Laboratory data

NbN0.73C0.17 (Fm-3m, B1, computed per mole of metal atoms, not per mole of all atoms, calorimetric) by measurement -> Debye temperature 347 K
Er by measurement -> Debye temperature 195 K
Fe2SiO4 (Pnma, olivine, from Hill average of measured single-crystal elastic constants, elastic, 298 K) by measurement -> Debye temperature 511 K
Ni67Al25Co8 (from elastic moduli, Leibfried method, elastic) by measurement -> Debye temperature 379 K